Laboratory data

composition, source, elastic constant C11 [GPa]
"KCl (cubic, 298 K)", lab-measured, 41
Fe3O4 (298 K), lab-measured, 273
Cu0.518Zn0.482 (298 K), lab-measured, 129
W, lab-measured, 513
Be3Al2(SiO3)6 (beryl), lab-measured, 297
CaO (298 K), lab-measured, 223
"LiCl (cubic, 298 K)", lab-measured, 49
"ZnTe (F-43m, cubic ZnS structure)", lab-measured, 71